AgReO4 (with partial decomposition) by measurement -> melting point 430 °C
Se (crystalline form, not the metallic form) by measurement -> melting point 144 °C
Al2Cu (I4/mcm, θ, C16) by measurement -> melting point 591 °C
U3Si2 (tetragonal) by measurement -> melting point 1660 °C